Reported measurements

Zn(HSeO3)2(H2O)4 | lab-measured | unit cell a = 14.683 Å, b = 7.558 Å, c = 11.031 Å
KMnO4 (orthorhombic, H0_2) | lab-measured | unit cell a = 9.122 Å, b = 5.715 Å, c = 7.43 Å